Reported measurements

PbSe (Fm-3m, rocksalt) by measurement -> unit cell a = 6.122 Å